[lab-measured] EuOCl (P4/nmm, PbFCl type, for Eu-O): bond length = 2.286 Å
[lab-measured] Al2O3 (shorter of two Al-O distances, for Al-O): bond length = 1.856 Å